{"formula": "B (100 K)", "source": "lab-measured", "thermal conductivity [W/(m K)]": 189.9}
{"formula": "Ag (573 K)", "source": "lab-measured", "thermal conductivity [W/(m K)]": 407}
{"formula": "UO2 (O/U 2.00, 5.3% porosity, 1270 K)", "source": "lab-measured", "thermal conductivity [W/(m K)]": 3.06}
{"formula": "Cu0.581Ni0.419 (373 K)", "source": "lab-measured", "thermal conductivity [W/(m K)]": 26.7}
{"formula": "Lu1.94Yb0.06O3 (3 mol% Yb-doped)", "source": "lab-measured", "thermal conductivity [W/(m K)]": 10.8}
{"formula": "CsI (363 K)", "source": "lab-measured", "thermal conductivity [W/(m K)]": 1.05}
{"formula": "Si0.7Ge0.3 (film, heavily doped polycrystalline film, 1-3e20 cm-3)", "source": "lab-measured", "thermal conductivity [W/(m K)]": 4.45}
{"formula": "PbSe (clausthalite, 298 K)", "source": "lab-measured", "thermal conductivity [W/(m K)]": 2.4}
{"formula": "Zr (77 K)", "source": "lab-measured", "thermal conductivity [W/(m K)]": 37}
{"formula": "C (graphite, pyrolytic graphite, parallel to layers, in the basal plane, 2000 K)", "source": "lab-measured", "thermal conductivity [W/(m K)]": 262}
{"formula": "Sn (pure, 273.15 K)", "source": "lab-measured", "thermal conductivity [W/(m K)]": 66.058}
{"formula": "ZrNiSn (F-43m, MgAgAs type, approximate value, 298 K)", "source": "lab-measured", "thermal conductivity [W/(m K)]": 9}